By experiment, one obtains for SiC (ceramic) a microindentation hardness of 2800 kgf/mm².

By experiment, one obtains for Cu90.1Zn9.0Sn0.25Ti0.65 (polycrystal, solid solution, homogenized at 800 C and quenched) a microindentation hardness of 116 kgf/mm².

By experiment, one obtains for VC (50 gf load) a microindentation hardness of 2800 kgf/mm².

Measurements on Mo2C (close-packed hexagonal, 50 gf load) yield a microindentation hardness of 1480 kgf/mm².

Measurements on Hf (iodide-refined bar, from powder, less pure, average) yield a microindentation hardness of 244 kgf/mm².

Measurements on NbB (load 50 g) yield a microindentation hardness of 2195 kgf/mm².

Measurements on NiSi2 (ζ, load 50 g) yield a microindentation hardness of 1560 kgf/mm².

Measurements on GaAs yield a microindentation hardness of 720 kgf/mm².

By experiment, one obtains for Cu6Sn5 (film, eta, electrodeposited, 40 wt% Cu) a microindentation hardness of 374 kgf/mm².

Measurements on Si3N4 yield a microindentation hardness of 2000 kgf/mm².

Measurements on CrN (Fm-3m, B1) yield a microindentation hardness of 1100 kgf/mm².

By experiment, one obtains for ZrO2 (film, 293 K) a microindentation hardness of 1000 kgf/mm².

Measurements on NbSi2 (P6222, hexagonal) yield a microindentation hardness of 1050 kgf/mm².

By experiment, one obtains for Al (polycrystal, 50 g load) a microindentation hardness of 26 kgf/mm².

By experiment, one obtains for ZrSi2 (Cmcm) a microindentation hardness of 840 kgf/mm².

By experiment, one obtains for Rh7B3 (load 50 g) a microindentation hardness of 777 kgf/mm².

By experiment, one obtains for Al2SiO4F2 (topaz) a microindentation hardness of 1430 kgf/mm².

Measurements on Cr3Si (50 g load) yield a microindentation hardness of 1005 kgf/mm².

By experiment, one obtains for Ta3B2 (P4/mbm, D5a, tetragonal, 50 g load) a microindentation hardness of 2770 kgf/mm².

Measurements on NbSi2 (P6222, CrSi2 type, 100 g load) yield a microindentation hardness of 1050 kgf/mm².

Measurements on CoSi2 (Fm-3m, fluorite, 50 g load) yield a microindentation hardness of 889 kgf/mm².

Measurements on Ta3B2 (tetragonal) yield a microindentation hardness of 2770 kgf/mm².

By experiment, one obtains for U3Si2 (tetragonal) a microindentation hardness of 796 kgf/mm².

By experiment, one obtains for VSi2 (P6222, ceramic, C40, 100 g load, hot-pressed) a microindentation hardness of 1090 kgf/mm².

Measurements on NbN (fcc, 50 g load) yield a microindentation hardness of 1396 kgf/mm².

By experiment, one obtains for CdTe (F-43m, (111) face, zincblende, bulk value) a microindentation hardness of 54 kgf/mm².

Measurements on Al3Mg2 (polycrystal, β, 50 g load) yield a microindentation hardness of 240 kgf/mm².

Measurements on Pd (film, electrodeposit on Mo, annealed 20 h at 1070 C) yield a microindentation hardness of 38 kgf/mm².

By experiment, one obtains for MoSi2 (50 g load) a microindentation hardness of 1200 kgf/mm².

Measurements on Zr5Si3 (P63/mcm, 50 g load, impurity-stabilised (C, N, B or O)) yield a microindentation hardness of 1340 kgf/mm².

Measurements on BN (cubic) yield a microindentation hardness of 4700 kgf/mm².

By experiment, one obtains for W2B (film, layer grown by boriding tungsten) a microindentation hardness of 2000 kgf/mm².